Reported measurements

composition & method & melting point [°C] \\
\hline
BaSO4 (decomposes on melting) & experiment & 1580 \\
H8Si(Mo2O7)6(H2O)28 (tetragonal) & experiment & 45 \\
RbV(SO4)2(H2O)12 (cubic alum, melts in its water of crystallization) & experiment & 64 \\
AlAs & experiment & 1737 \\
YCl3(H2O)6 & experiment & 162 \\
Ca2PO4Cl (incongruent) & experiment & 1040 \\
HfO2 (approximate) & experiment & 2890 \\
CdAs2 & experiment & 621 \\
Al2Te3 & experiment & 897 \\
V5Si3 (I4/mcm, D8m, W5Si3 type, assessed value) & experiment & 2010 \\
PSBr3 (cubic) & experiment & 37.8 \\
MgFe2O4 & experiment & 1713 \\
Dy2PbTe4 (congruent) & experiment & 1175 \\
HfBe13 (incongruent) & experiment & 1620 \\
K1.40Sn2.20Bi7.40Se14 (monoclinic, congruent) & experiment & 689 \\
Ba3BP3O12 (powder, congruent, Eu-doped) & experiment & 1111 \\
TiC (cubic, listed as melting or decomposition) & experiment & 3065 \\
ZnCl2(H2O)2.5 & experiment & 13 \\
ZnF2 & experiment & 927 \\
S (gamma) & experiment & 106.8 \\
YbInSe2 (incongruent) & experiment & 640 \\
AlSb (F-43m, zinc-blende) & experiment & 1058 \\
Au (bulk) & experiment & 1064 \\
CsBe2F5 (α) & experiment & 480 \\
H3PO4(H2O)0.5 & experiment & 29.32 \\
Ti3AlN (cubic, incongruent, nitrogen-deficient) & experiment & 1590 \\
MnCl2(H2O)4 (incongruent) & experiment & 58 \\
CaC2 (approximate) & experiment & 2300 \\
Mo37Al63 (incongruent, peritectic) & experiment & 1570 \\
K3WO4F & experiment & 761 \\
AgGaGeS4 (orthorhombic, congruent, at equilibrium vapour pressure 56.81 kPa) & experiment & 848 \\
NaNbOCl4 & experiment & 430 \\